Measured properties

- Hg2K (orthorhombic): superconducting temperature (measured) 1.2 K
- Mo3Ir: superconducting temperature (measured) 8.8 K
- TaB (Bf): superconducting temperature (measured) 4 K
- Zn (crystalline element): superconducting temperature (measured) 0.85 K
- YBa2Cu3O7 (film, zero resistance, zero field, epitaxial c-axis film on SrTiO3): superconducting temperature (measured) 90 K
- Pr0.75Sr0.25OFeAs: superconducting temperature (measured) 16.3 K
- Hg (solid, approximate value): superconducting temperature (measured) 4 K
- Zr3V3O (cubic): superconducting temperature (measured) 7.5 K